Values from experiment

Measurements on Al (labelled as constant-volume specific heat, 300 K) yield a heat capacity of 24.3 J/(mol K).
By experiment, one obtains for B2O3 (previously fused, 289 to 371 K) a heat capacity of 69.15 J/(mol K).
By experiment, one obtains for NaAlO2 (298 K) a heat capacity of 73.3 J/(mol K).
By experiment, one obtains for Mg (close-packed hexagonal, 293 K) a heat capacity of 24.9 J/(mol K).